Researchers measured TaN (film, approximate, gate metal) and found that its work function is 4.3 eV.

When Ag (approximate, surface-state dependent) is measured, the work function is 4.4 eV.

Researchers measured La and found that its work function is 3.4 eV.

When W (average value) is measured, the work function is 4.5 eV.

Researchers measured Pb and found that its work function is 4.2 eV.

When ZrO2 (effective thermionic work function at T, 2000 K) is measured, the work function is 4.2 eV.

When Te is measured, the work function is 4.7 eV.

When Th (film, film on W, 300 K) is measured, the work function is 3.4 eV.

Researchers measured Nb0.25Hf0.75 (arc-melted, annealed at 2000 C) and found that its work function is 3.8 eV.

Researchers measured ZrB (Richardson work function) and found that its work function is 4.5 eV.

Researchers measured Yb (approximate) and found that its work function is 2.6 eV.

When W (thermionic) is measured, the work function is 4.5 eV.

Researchers measured Nd (approximate, 1150 to 1450 K) and found that its work function is 3 eV.

When Rh (clean surface in vacuum) is measured, the work function is 5 eV.

Researchers measured ZrSi2 (approximate mid-value of reported values) and found that its work function is 3.9 eV.

Researchers measured Mo ((100) face) and found that its work function is 4.5 eV.